Measurements on Au (single vacancy) yield a vacancy migration energy of 0.89 eV. By experiment, one obtains for Si (vacancy charge state 2+, for Si) a vacancy migration energy of 0.32 eV. Measurements on Si (n-type, negatively charged vacancy, for Si) yield a vacancy migration energy of 0.18 eV. By experiment, one obtains for AgBr (analysed with Debye-Hückel interactions, for Ag) a vacancy migration energy of 0.3 eV. By experiment, one obtains for RbI (Fm-3m, NaCl structure, for Rb) a vacancy migration energy of 0.6 eV. By experiment, one obtains for NaCl (cation vacancy migration enthalpy, from SrCl2-doped crystals, for Na) a vacancy migration energy of 0.75 eV. Measurements on NaCl (for Na) yield a vacancy migration energy of 0.8 eV. Measurements on MgO (approximate; slower vacancy species, element not identified; under electron irradiation) yield a vacancy migration energy of 1.9 eV. By experiment, one obtains for AgCl (analysed with Debye-Hückel interactions, for Ag) a vacancy migration energy of 0.26 eV. Measurements on GaAs (tentative assignment of annealing stage, for As) yield a vacancy migration energy of 1 eV. By experiment, one obtains for CoO (NaCl structure, from tracer diffusion divided by nonstoichiometry, for Co) a vacancy migration energy of 1.4 eV. Measurements on Si (monovacancy) yield a vacancy migration energy of 0.33 eV. By experiment, one obtains for Ag0.76Zn0.24 (α, from long-range migration to sinks) a vacancy migration energy of 0.51 eV. Measurements on Ni (polycrystal, plastically deformed wire, isothermal anneal) yield a vacancy migration energy of 0.9 eV. By experiment, one obtains for Al (fcc) a vacancy migration energy of 0.62 eV. Measurements on MgO (for O) yield a vacancy migration energy of 2.6 eV. By experiment, one obtains for KCl (cation vacancy, for K) a vacancy migration energy of 0.73 eV. Measurements on RbCl (cation vacancy, migration enthalpy, for Rb) yield a vacancy migration energy of 0.54 eV. Measurements on Si yield a vacancy migration energy of 0.33 eV. Measurements on Au (quenched from 700 °C, resistivity recovery at 40-50 °C) yield a vacancy migration energy of 0.8 eV. Measurements on NaI (analysis excluding strongly curved region near melting, for Na) yield a vacancy migration energy of 0.6 eV. By experiment, one obtains for CsCl (for Cl) a vacancy migration energy of 0.34 eV. Measurements on NaCl (for Na) yield a vacancy migration energy of 0.6 eV. Measurements on Au (single vacancy, high temperature) yield a vacancy migration energy of 0.85 eV. Measurements on LiF (for F, 773 to 1073 K) yield a vacancy migration energy of 1 eV. Measurements on MgO (activation energy of effective vacancy mobility, no 1/T in prefactor, for Mg) yield a vacancy migration energy of 2.1 eV. By experiment, one obtains for CdTe (singly charged vacancy, for Te) a vacancy migration energy of 0.2 eV. Measurements on NaCl (nominally pure, undeformed crystal, for Cl) yield a vacancy migration energy of 0.89 eV. Measurements on KCl (for Cl) yield a vacancy migration energy of 0.85 eV. Measurements on CsI (for Cs) yield a vacancy migration energy of 0.57 eV. By experiment, one obtains for KBr (doped material, for Br) a vacancy migration energy of 0.92 eV. By experiment, one obtains for Cu (fcc) a vacancy migration energy of 0.7 eV.